Values from experiment

[lab-measured] W: elastic constant C12 = 201 GPa
[lab-measured] Fe (bcc): elastic constant C12 = 130 GPa
[lab-measured] BeO: elastic constant C12 = 126.5 GPa
[lab-measured] Gd (hexagonal, 298 K): elastic constant C12 = 25.6 GPa
[lab-measured] Cr (Im-3m, bcc, 300 K): elastic constant C12 = 70.2 GPa
[lab-measured] RbCl (Fm-3m, NaCl type, 298 K): elastic constant C12 = 6.153 GPa
[lab-measured] Ho (300 K): elastic constant C12 = 26.1 GPa
[lab-measured] RbBr (Fm-3m, NaCl type, 298 K): elastic constant C12 = 4.8 GPa
[lab-measured] Ga (orthorhombic, adiabatic, 273 K): elastic constant C12 = 33 GPa
[lab-measured] NaCl (Fm-3m, halite, 300 K): elastic constant C12 = 11.94 GPa
[lab-measured] CuCl (300 K): elastic constant C12 = 36.2 GPa
[lab-measured] MgO: elastic constant C12 = 92 GPa
[lab-measured] Ge (diamond structure, 298 K): elastic constant C12 = 44 GPa
[lab-measured] ZnS (cubic): elastic constant C12 = 61.3 GPa
[lab-measured] Zn (hexagonal, adiabatic, 298 K): elastic constant C12 = 34.2 GPa
[lab-measured] RbBr (Fm-3m, NaCl type, adiabatic, 298 K): elastic constant C12 = 4.672 GPa
[lab-measured] B (trigonal, 298 K): elastic constant C12 = 241 GPa
[lab-measured] Si3N4 (β): elastic constant C12 = 195 GPa
[lab-measured] Zn (hexagonal, adiabatic, 500 K): elastic constant C12 = 35.1 GPa
[lab-measured] CsAl(SO4)2(H2O)12 (alum): elastic constant C12 = 15.39 GPa
[lab-measured] Sn (white, 300 K): elastic constant C12 = 59.4 GPa
[lab-measured] C (cubic, 298 K): elastic constant C12 = 125.2 GPa
[lab-measured] Zr (P63/mmc, hcp, 73 K): elastic constant C12 = 67.8 GPa
[lab-measured] Pb (Fm-3m, fcc, adiabatic, approximate, 298 K): elastic constant C12 = 40.7 GPa